Laboratory data

composition	refractive index (experimental)
TiO2 (I41/amd, at 535 nm, anatase, along c)	2.5262